Measured properties

| composition | linear thermal expansion coefficient [10⁻⁶/K], measured |
|---|---|
| MgB2 (approximate value, 298 K) | 8.3 |
| In (along c, 400 K) | -34.8 |
| Co (Fm-3m, fcc (A1)) | 14 |
| Al2O3 (ruby, Cr-doped (ruby), in the basal plane) | 5 |
| LiNbO3 (crystal y direction, linear term, in the basal plane) | 15.4 |
| Mg (approximate value) | 26 |
| Ni (mean up to 100 C) | 13.3 |
| SiC (F-43m, 3C, 1273 K) | 5.1 |
| V (Im-3m, bcc, 293 to 373 K) | 8.33 |
| Nb (873 K) | 7.56 |
| SiC (hexagonal, average over temperature, in the basal plane) | 4.5 |
| KCl (500 K) | 44.9 |